Ti by measurement -> elastic constant C44 46 GPa
(ZrO2)0.8(Y2O3)0.2 (cubic) by measurement -> elastic constant C44 65 GPa
C (Fd-3m, diamond, natural isotopic composition, 1.1% 13C) by measurement -> elastic constant C44 577 GPa
V (Im-3m, bcc, adiabatic, 300 K) by measurement -> elastic constant C44 43 GPa
NaAlSi3O8 (low albite, x2 parallel to b, x1 perpendicular to b and c) by measurement -> elastic constant C44 25 GPa
NaF (295 K) by measurement -> elastic constant C44 28 GPa
KBr (Fm-3m, NaCl structure, adiabatic, 973 K) by measurement -> elastic constant C44 4.2 GPa
HoNi2B2C (I4/mmm, 77 K) by measurement -> elastic constant C44 60 GPa
Zn by measurement -> elastic constant C44 38 GPa
Hf0.06Nb0.94 (Im-3m, bcc, 300 K) by measurement -> elastic constant C44 29 GPa
PbZrO3 (cubic perovskite, paraelectric phase, close to the antiferroelectric transition temperature) by measurement -> elastic constant C44 63 GPa
Fe0.95O (298 K) by measurement -> elastic constant C44 46 GPa